formula	formation enthalpy (experimental) [kJ/mol]
Fe0.95O (wustite, 298 K)	-264
WB (I41/amd, α, tetragonal Bg α-MoB-type, 298 K)	-63
ZrO2 (monoclinic, 298 K)	-1080
La0.36H0.64	-67
ZrO2 (α, 298 K)	-1100
NaClO3 (cubic)	-366
V2O3 (298 K)	-1220
AsS (realgar (α), 298 K)	-31
Ir2S3	-213
Cd(OH)2 (trigonal)	-563
Al(NO3)3(H2O)9	-3760
KAlSi3O8 (orthoclase)	-3850
CsF	-545
H2PtBr6(H2O)9 (298 K)	-3050
AgNO2 (298.15 K)	-44
RbClO4 (II)	-435